[measured] CaSiO3 (wollastonite-4A): unit cell = a = 31.2 Å, b = 7.3 Å, c = 7.06 Å
[measured] Cr3C2 (orthorhombic): unit cell = b = 5.527 Å
[measured] Yb4O4Se3 (powder, orthorhombic): unit cell = a = 8.15 Å, b = 12.33 Å, c = 3.73 Å
[measured] Nb0.5Ti0.5 (polycrystal, bcc, cold-worked wire): unit cell = a = 3.28 Å
[measured] NbN (fcc): unit cell = a = 4.39 Å
[measured] CuBr2 (monoclinic): unit cell = a = 7.14 Å, b = 3.46 Å, c = 7.02 Å
[measured] NaMnF3 (powder, distorted perovskite): unit cell = c = 5.548 Å
[measured] PdSe2 (distorted pyrite-type orthorhombic): unit cell = b = 5.84 Å